For K2Au2SnS4, Eg = 2.78 eV.

Consider K3Ta3B2O12, which has a band gap of 4.0 eV.

The band gap in KPbBiSe3 amounts to about 0.58 eV.

Take the band gap of K2BaSnS4 to be 3.09 eV.